formula & method & reflectance [%] \\
\hline
AgFe2S3 (Cmce, at 640 nm, sternbergite, R1, lower reflectance of anisotropic section) & experiment & 34.9 \\
SiC ((0001) face, at 620 nm, in the basal plane) & experiment & 20 \\
Ag2Te (at 580 nm, hessite, Rg, higher principal reflectance) & experiment & 41.3 \\
Ag (at 600 nm, polished surface, 293 K) & experiment & 95.5 \\
CuFe2S3 (Pnma, at 546 nm, cubanite, R1, minimum of bireflectance, polished section) & experiment & 35.4 \\
Cu2FeSnS4 (at 420 nm, stannite, maximum) & experiment & 22 \\
Cu (at 600 nm, polished surface, 1242 K) & experiment & 82 \\
Cr (at 400 nm, 25 deg incidence, bright metal surface, 298 K) & experiment & 57 \\
PbS (Fm-3m, at 546 nm, galena) & experiment & 43.1 \\
Pd1.99As0.81Bi0.2 (at 470 nm, R1 polarisation, natural mineral) & experiment & 53.6 \\
Cr (at 188 nm, polished surface) & experiment & 33 \\
FeAsS (at 640 nm, arsenopyrite, along b) & experiment & 53 \\
Pb9Sb8S21 (C2/c, at 400 nm, R2 polarisation) & experiment & 47.7 \\
Au (film, at 550 nm, fresh thick layer) & experiment & 81.7 \\
PbSnS2 (Pnma, at 640 nm, teallite, R2, polished section) & experiment & 44.4 \\
Ag (at 550 nm) & experiment & 98.2 \\
Ni (at 5000 nm, polished surface) & experiment & 94 \\
Be (at 300 nm, polished, near-normal incidence) & experiment & 50 \\